[lab-measured] NiO (Fm-3m, rock salt (B1), cubic form, rhombohedrally distorted below 150 C): unit cell = a = 4.195 Å
[lab-measured] LaAu0.25Ga3.75 (I4/mmm, BaAl4 type): unit cell = a = 4.406 Å, c = 10.231 Å
[lab-measured] PaOCl2 (powder, PaOCl2 type, orthorhombic): unit cell = a = 15.332 Å, b = 17.903 Å, c = 4.012 Å
[lab-measured] Fe2Al4Si5O18 (orthorhombic cordierite type, synthetic): unit cell = a = 17.251 Å, b = 9.834 Å, c = 9.281 Å
[lab-measured] Np (powder, α, orthorhombic, Pmcn setting, 298 K): unit cell = b = 4.887 Å
[lab-measured] PdH (fcc): unit cell = a = 4.085 Å
[lab-measured] Ba2SiO4 (orthorhombic): unit cell = a = 5.805 Å
[lab-measured] Yb2Ge2O7 (Fd-3m, cubic): unit cell = a = 9.827 Å
[lab-measured] Bi2Sr2Ca3Cu4O12 (film, MBE film grown at 780-800 C, cation ratio slightly off ideal, oxygen content not determined): unit cell = c = 43.3 Å
[lab-measured] Pb3Fe2WO9 (Pm-3m, cubic perovskite, simple perovskite cell with one ABO3 unit): unit cell = a = 3.98 Å
[lab-measured] FeSb2 (C18): unit cell = a = 5.85 Å, b = 6.575 Å
[lab-measured] Al3Fe (orthorhombic, lattice distorted by twinning): unit cell = a = 15.696 Å, b = 8.166 Å, c = 48.226 Å
[lab-measured] Cu2CoSn (Heusler): unit cell = a = 5.982 Å
[lab-measured] La1.9Ca1.1Cu2O6 (tetragonal): unit cell = a = 3.825 Å, c = 19.42 Å
[lab-measured] NaClO4 (oC24): unit cell = a = 6.49 Å
[lab-measured] Ce (Fm-3m, γ, fcc, 298 K): unit cell = a = 5.16 Å
[lab-measured] MgSO4(H2O)4 (leonhardtite (starkeyite)): unit cell = a = 5.922 Å
[lab-measured] TiO (fcc, 1773 K): unit cell = a = 4.262 Å
[lab-measured] InGaCoO4 (R-3m, (1,1)-type): unit cell = a = 3.309 Å
[lab-measured] BaTiO3 (average lattice constant, pseudocubic, 298 K): unit cell = a = 4.004 Å
[lab-measured] BiCaCu (P63/mmc, BeZrSi type): unit cell = a = 4.559 Å, c = 8.053 Å
[lab-measured] La5O4Cl3(TeO3)2: unit cell = a = 13.044 Å, b = 5.73 Å, c = 10.211 Å
[lab-measured] Fe (Im-3m, α, bcc, 588 K): unit cell = a = 2.877 Å
[lab-measured] ScGe2 (ZrSi2 type): unit cell = a = 3.868 Å, b = 14.873 Å, c = 3.793 Å